When Ho (extrapolated to 0 K, 0 K) is measured, the saturation magnetisation is 3.9 T.
When (MgO)57(Fe2O3)43 (nominal oxide composition, 300 K) is measured, the saturation magnetisation is 0.075 T.
When Fe (290 K) is measured, the saturation magnetisation is 2.1 T.
Researchers measured Ni2MnGa (14M martensite, nominal composition) and found that its saturation magnetisation is 0.6 T.